Values from experiment

compound	breakdown field (lab-measured) [kV/cm]
Bi0.376Na0.436Sr0.188Ti0.94Nb0.06O3 (ceramic)	70
Bi0.7Na0.3Ti0.6Ni0.2Zr0.2O3 (film, perovskite, 2% Mn-doped, about 700 nm film on LaNiO3/Ni foil, 298 K)	2833
AlN (ceramic, 298 K)	150
Al2O3 (R-3c, ceramic, corundum, 60 Hz AC rms, 0.63 cm thick, 99.9% pure, 15-45 um grains)	90.5
BeO (ceramic, typical substrate value)	100
Pb0.94(Li0.5Al0.5)0.06ZrO3 (film, perovskite, about 300 nm thick film, Weibull characteristic value)	3888
Bi0.5975Sr0.105Ba0.2975Fe0.7025Ti0.2975O3 (ceramic, 99% dense, submicron grains, viscous polymer process)	330
In0.53Ga0.47As (field at ionization coefficient 1e4 per cm, 300 K)	220